| formula | bond length [Å], measured |
|---|---|
| CsV3O8 (P21/m, monoclinic, apical bond of second type of VO5 square pyramid, for V-O) | 1.6 |
| Ca9Si16O40(OH)2(H2O)14 (Z-phase, average over Ca coordination polyhedra, for Ca-O) | 2.4 |
| PbI2 (CdX2 type (layered), for Pb-I) | 3.2 |
| K2MnF4 (I4/mmm, K2NiF4 type, Mn-F(2), in-plane F, for Mn-F, 300 K) | 2.1 |
| AgSbS2 (miargyrite, shortest, Ag(1) site, for Ag-S) | 2.4 |
| MgH2 (rutile type, the four equal bonds of the octahedron, for Mg-H) | 2 |
| LiB3N2H12 (P-42c, tetragonal, shortest distance, for Li-H) | 2 |
| LaB6 (Pm-3m, CaB6 type, intraoctahedral, for B-B) | 1.8 |
| BaBiO3 (perovskite, mean, octahedral Bi2 (Bi5+) site, for Bi-O) | 2.1 |
| BPS4 (orthorhombic, for B-S) | 1.9 |
| LiFePO4 (Pnma, olivine, to O(2) site, for Li-O) | 2.1 |
| NaNi(H2PO3)3(H2O) (average over NiO6 octahedra, for Ni-O) | 2.1 |
| UO3 (Pm-3m, ReO3 type, for U-O) | 2.1 |
| Na6Si2Te6 (P21/c, K6Sn2Te6 type, for Si-Te) | 2.5 |
| SrF2 (Fm-3m, fluorite, for Sr-F) | 2.5 |
| Rb2SeCl6 (cubic, for Se-Cl) | 2.4 |
| Li2ZnSb (F-43m, CuHg2Ti type, Zn/Li disordered on two sites, for Li-Sb) | 2.8 |
| CuClLaNb2O7 (orthorhombic layered perovskite, second shortest of four unequal Cu-Cl distances, for Cu-Cl) | 2.4 |
| Li6WN4 (P42/nmc, fluorite-derived, Li(1) site, mean over 4 neighbours, for Li-N) | 2.1 |
| Mg2TiO4 (Fd-3m, spinel, for Mg-O) | 2 |
| SnF4 (terminal (axial) F, for Sn-F) | 1.9 |
| LiVO3 (pyroxene, mean over M2 octahedral site, for Li-O) | 2.3 |
| NaAlSi3O8 (P-1, low albite, mean, 7-fold Na, for Na-O, 300 K) | 2.6 |
| BN (zincblende, for B-N, 298 K) | 1.6 |